Values from experiment

Experiment gives Na (enthalpy of atomization, 0 K) a cohesive energy of 26 kcal/mol.
Experiments find that Ga (heat of formation of gaseous atoms) has a cohesive energy of 69 kcal/mol.
Experiments find that Cu (evaporation energy) has a cohesive energy of 81 kcal/mol.
Experiments find that W (enthalpy of formation of gaseous atoms, 298 K) has a cohesive energy of 200 kcal/mol.
Experiments find that Nb (Im-3m, bcc, latent heat of sublimation) has a cohesive energy of 185 kcal/mol.
Experiments find that GdS has a cohesive energy of 266 kcal/mol.
Experiment gives Mg (sublimation enthalpy at 298 K, 298 K) a cohesive energy of 36.12 kcal/mol.
Experiments find that Mg (enthalpy of atomization at 300 K, 300 K) has a cohesive energy of 36 kcal/mol.